Measured properties

According to lab measurements, Ba4(La0.26Sm0.7Bi0.04)9.333Ti18O54 (ceramic, at 4.4 GHz) has a static permittivity of 88.4.

In the laboratory, Ba2NaNb5O15 (effective value for high-frequency thickness-mode transducer, along c) shows a static permittivity of 32.

In the laboratory, YbTiNbO6 (ceramic, at microwave frequency) shows a static permittivity of 22.

According to lab measurements, Al2O3 (ceramic, substrate ceramic, at 1 MHz) has a static permittivity of 9.

According to lab measurements, CdSe (clamped, at 10 kHz, in the basal plane, 298 K) has a static permittivity of 9.53.

In the laboratory, TiO2 (film, wet-chemically formed film) shows a static permittivity of 100.

In the laboratory, Ni0.2Nb0.4Ti0.4O2 (ceramic, at microwave frequency) shows a static permittivity of 78.

According to lab measurements, Pb(In0.205Mg0.0567Nb0.3183Ti0.42)O3 has a static permittivity of 487.

In the laboratory, LiF (10^2-10^7 Hz, 298 K) shows a static permittivity of 9.

In the laboratory, AlPO4 (ceramic, microwave dielectric ceramic) shows a static permittivity of 3.

In the laboratory, BeO (ceramic, at 1 MHz, 99.6% purity) shows a static permittivity of 6.7.

In the laboratory, CuInSe2 (I-42d, chalcopyrite, 300 K) shows a static permittivity of 13.6.